Laboratory data

Researchers measured FeSO4(H2O)7 (monoclinic, monoclinic, unique axis along z) and found that its elastic constant C45 is 0.1 GPa.